As measured, Co63Fe7Zr6Ta4B20 (amorphous) is found to have a saturation magnetisation of 0.54 T.